Values from experiment

Q: What linear thermal expansion coefficient has been measured for Mg (polycrystal, 298 K)?
A: 25.38 10⁻⁶/K.

Task: give the experimental result for Al2SiO4F2 (topaz, along c, 298 K).
Answer: linear thermal expansion coefficient 5.55 10⁻⁶/K

Q: What linear thermal expansion coefficient has been measured for Bi2Sr2Ca2Cu3O10 (ceramic, Bi-2223, temperature range not stated; applied to cooling from 730 to 230 C)?
A: 13.6 10⁻⁶/K.

Q: What linear thermal expansion coefficient has been measured for Y2W3O12 (film, orthorhombic, average linear, polycrystalline film on quartz substrate, 373 to 873 K)?
A: -9.41 10⁻⁶/K.

Task: give the experimental result for CoF2 (in the basal plane, 300 K).
Answer: linear thermal expansion coefficient 10.7 10⁻⁶/K

Q: What linear thermal expansion coefficient has been measured for Fe (high purity iron, 273 to 773 K)?
A: 13.8 10⁻⁶/K.

Q: What linear thermal expansion coefficient has been measured for Zn (along c, 150 K)?
A: 66 10⁻⁶/K.

Task: give the experimental result for Al4.78Si1.22O9.61 (mullite, undoped fused-mullite, x = 0.39, along a, 573 to 1173 K).
Answer: linear thermal expansion coefficient 4.1 10⁻⁶/K